Ge (acceptor, ionization energy, for Cd) | lab-measured | defect level above the valence band 0.054 eV
Ge (dopant ionization energy, extrinsic photoconductor, for Au) | lab-measured | defect level above the valence band 0.138 eV
GaAs (one of two Fe levels, for Fe) | lab-measured | defect level above the valence band 0.39 eV
GaAs (acceptor, Ga site, for Be) | lab-measured | defect level above the valence band 0.028 eV
GaAs (deep acceptor, slope of Hall curve, for Fe) | lab-measured | defect level above the valence band 0.58 eV
Ge (acceptor, A- state, for Ni) | lab-measured | defect level above the valence band 0.23 eV
Si (hole trap, for Fe-divacancy complex) | lab-measured | defect level above the valence band 0.29 eV
GaAs (single acceptor (0/-), for Fe) | lab-measured | defect level above the valence band 0.46 eV